- Si (intrinsic, doubly negative vacancy term, for P): diffusion prefactor D0 (measured) 44.2 cm²/s
- V (Im-3m, bcc, dilute limit, for H): diffusion prefactor D0 (measured) 0.00031 cm²/s
- Zr (Im-3m, polycrystal, β, for Fe, 1176 to 1886 K): diffusion prefactor D0 (measured) 0.0074 cm²/s
- Pu0.3Zr0.7 (εβ, intrinsic diffusion in a concentration gradient, for Pu, 973 to 1123 K): diffusion prefactor D0 (measured) 0.4 cm²/s
- InAs (F-43m, zincblende, for Cu): diffusion prefactor D0 (measured) 0.0036 cm²/s
- Cu (for Au, 1023 to 1273 K): diffusion prefactor D0 (measured) 0.1 cm²/s
- Cu0.13Ni0.87 (polycrystal, for Cu, 1323 to 1633 K): diffusion prefactor D0 (measured) 1.5 cm²/s
- CoO (for Co, 1073 to 1623 K): diffusion prefactor D0 (measured) 0.00215 cm²/s
- Mo (Im-3m, bcc, for N): diffusion prefactor D0 (measured) 0.0043 cm²/s
- Cu0.95Zn0.05 (chemical diffusion, for Zn, 1053 to 1188 K): diffusion prefactor D0 (measured) 0.062 cm²/s
- SiC (P63mc, 4H, intrinsic, for C, 2373 to 2623 K): diffusion prefactor D0 (measured) 840 cm²/s
- Mo0.08U0.92 (γ, chemical interdiffusion, for Mo): diffusion prefactor D0 (measured) 16 cm²/s
- W0.9615Re0.0385 (for C, 1773 to 2073 K): diffusion prefactor D0 (measured) 0.003 cm²/s
- Fe0.8959Si0.1041 (α, chemical interdiffusion, for Si, 1173 to 1373 K): diffusion prefactor D0 (measured) 1.66 cm²/s
- Cu0.996Sn0.004 (polycrystal, for Cu, 1005 to 1145 K): diffusion prefactor D0 (measured) 0.4 cm²/s
- V (for V, 1323 to 1823 K): diffusion prefactor D0 (measured) 1.79 cm²/s
- Ti (polycrystal, β, second of two listed Arrhenius terms, for Fe, 1173 to 1873 K): diffusion prefactor D0 (measured) 2.7 cm²/s
- Fe0.95Si0.05 (α, chemical interdiffusion, for Si, 1073 to 1673 K): diffusion prefactor D0 (measured) 17 cm²/s
- Ge (for Au): diffusion prefactor D0 (measured) 18 cm²/s
- Pu0.3Zr0.7 (εβ, intrinsic diffusion in concentration gradient, for Zr, 973 to 1123 K): diffusion prefactor D0 (measured) 7.5 cm²/s
- Ca5(PO4)3OH (ceramic, hydroxyapatite, water vapour pressure 30.7 kPa, for Sr, 1273 to 1673 K): diffusion prefactor D0 (measured) 20 cm²/s
- Si0.55Ge0.45 (for Ge, 1073 to 1378 K): diffusion prefactor D0 (measured) 2074 cm²/s
- Nb (polycrystal, for U, 1773 to 2273 K): diffusion prefactor D0 (measured) 8.9e-06 cm²/s
- K0.27Na0.73AlSi3O8 (alkali feldspar, in air, for Sr, along perpendicular to [010]): diffusion prefactor D0 (measured) 45 cm²/s
- Si (for Fe, 1300 to 1600 K): diffusion prefactor D0 (measured) 0.0062 cm²/s
- Si (intrinsic, for Bi): diffusion prefactor D0 (measured) 396 cm²/s
- Fe0.527Al0.473 (Pm-3m, B2, for Co, 1173 to 1423 K): diffusion prefactor D0 (measured) 6300 cm²/s
- Cu0.736Zn0.264 (for Cu, 1073 to 1173 K): diffusion prefactor D0 (measured) 0.85 cm²/s
- As2Se3 (amorphous, for Ag, 383 to 433 K): diffusion prefactor D0 (measured) 5.9e-06 cm²/s
- Al2O3 (for O): diffusion prefactor D0 (measured) 1900 cm²/s
- NiCr2O4 (for Ni): diffusion prefactor D0 (measured) 0.85 cm²/s
- Si (vacancy diffusion, for Sb): diffusion prefactor D0 (measured) 5.6 cm²/s